Experiment gives CoS2 (Pa-3, pyrite) a Curie temperature of 124 K.